Al (polycrystal, 99.5% pure, as cast) | measured | Young's modulus 69 GPa
TiO2 (amorphous, film, reactive ion plated, 286 nm thick, 180 C substrate) | measured | Young's modulus 147 GPa